Experiments find that CoAl (solidus) has a melting point of 1650 °C.
Experiments find that KAlSi3O8 (orthoclase) has a melting point of 1200 °C.
Experiment gives ZrC a melting point of 3550 °C.
Experiment gives Yb5In2Sb6 (orthorhombic, congruent) a melting point of 767 °C.